Values from experiment

Sc (sublimation enthalpy at 298 K, 298 K) was studied experimentally, and its cohesive energy equals 93 kcal/mol.
Sc (heat of vaporization at 0 K, 0 K) was studied experimentally, and its cohesive energy equals 89.9 kcal/mol.
Cd (enthalpy of formation of gaseous atoms, 298 K) was studied experimentally, and its cohesive energy equals 26.8 kcal/mol.
As measured, Te (enthalpy of atomization at 300 K, 300 K) is found to have a cohesive energy of 46 kcal/mol.
Nb (bcc, heat of sublimation) was studied experimentally, and its cohesive energy equals 171.8 kcal/mol.
As measured, Cu (enthalpy of vaporization, solid to gaseous atoms) is found to have a cohesive energy of 81 kcal/mol.
Pd (heat of formation of gaseous atoms) was studied experimentally, and its cohesive energy equals 89 kcal/mol.
As measured, K (heat of sublimation to free atoms, 298 K) is found to have a cohesive energy of 21.7 kcal/mol.
As measured, Fe (heat of atomization) is found to have a cohesive energy of 99.6 kcal/mol.
As measured, Sm (atomization enthalpy at 298 K, 298 K) is found to have a cohesive energy of 49.4 kcal/mol.
Ag (standard enthalpy of atomisation, 298 K) was studied experimentally, and its cohesive energy equals 68.4 kcal/mol.
As measured, Eu (heat of formation of gaseous atoms) is found to have a cohesive energy of 43 kcal/mol.
As measured, B (enthalpy of sublimation at 298 K, 298 K) is found to have a cohesive energy of 132 kcal/mol.
As measured, BN is found to have a cohesive energy of 314.6 kcal/mol.
Pb (enthalpy of atomisation at 298 K, 298 K) was studied experimentally, and its cohesive energy equals 46.7 kcal/mol.
Ir (enthalpy of atomisation at 298 K, 298 K) was studied experimentally, and its cohesive energy equals 159 kcal/mol.